Ge (at 826.6 nm) was studied experimentally, and its refractive index equals 4.65.

As measured, BeSO4(H2O)4 (at 589 nm, in the basal plane) is found to have a refractive index of 1.472.

Si (at 8000 nm, 298 K) was studied experimentally, and its refractive index equals 3.4184.

LiRbB4O7 (at 700.5 nm, greatest principal value, 298 K) was studied experimentally, and its refractive index equals 1.5405.

K2Cr2O7 (at 589 nm, biaxial crystal) was studied experimentally, and its refractive index equals 1.738.

Ca2FeSi2O7 (at 589 nm, ferroakermanite, in the basal plane) was studied experimentally, and its refractive index equals 1.69.

KAl(SeO4)2(H2O)12 (at 589 nm, alum) was studied experimentally, and its refractive index equals 1.4801.

Zn2Cu(AsO4)2 (at 589 nm, stranskiite, middle principal value) was studied experimentally, and its refractive index equals 1.842.

As measured, SiO2 (at 527 nm, quartz, along c) is found to have a refractive index of 1.5564.

Ca4Al2O6(SO4)(H2O)12 (at 589 nm, AFm monosulfate, trigonal, along c) was studied experimentally, and its refractive index equals 1.488.

Dy2O3 (at 589 nm, B-type, only one index listed) was studied experimentally, and its refractive index equals 2.035.

RbBr (Fm-3m, rocksalt) was studied experimentally, and its refractive index equals 1.55.

PbCl2 (film, at 10000 nm) was studied experimentally, and its refractive index equals 2.

BaCa2Al6Si9O30(H2O)2 (at 589 nm, armenite, greatest principal value) was studied experimentally, and its refractive index equals 1.562.

As measured, Ca2SiO4 (P21/c, at 589 nm, β, greatest principal value) is found to have a refractive index of 1.746.

As measured, Al(UO2)2(PO4)2(OH)(H2O)8 (at 589 nm, threadgoldite, single value) is found to have a refractive index of 1.583.

C (Fd-3m, at 1200 nm, diamond) was studied experimentally, and its refractive index equals 2.39.

As measured, Na2SiO3 (at 589 nm, monoclinic, greatest principal value) is found to have a refractive index of 1.527.

As measured, ZnSO4 (Pnma, at 589 nm, orthorhombic, middle principal value) is found to have a refractive index of 1.669.

(NH4)3RhCl6(H2O) (at 589 nm, greatest principal value) was studied experimentally, and its refractive index equals 1.756.

As measured, CuSeO4(H2O)5 (at 589 nm, triclinic) is found to have a refractive index of 1.56.

ZnO (at 633 nm, highly conductive sample, 2.67 S/cm, along c) was studied experimentally, and its refractive index equals 1.9957.

ThO2 (film, at 300 nm, substrate 250 C) was studied experimentally, and its refractive index equals 1.95.

(NH4)2GeF6 (at 589 nm, middle principal value) was studied experimentally, and its refractive index equals 1.428.